Laboratory data

When PF3 is measured, the melting point is 121 K.
When Fe (δ) is measured, the melting point is 1812 K.